When LaAl2 is measured, the superconducting temperature is 3.3 K.
When Sc5Ir4Si10 (P4/mbm, Sc5Co4Si10 type) is measured, the superconducting temperature is 8.4 K.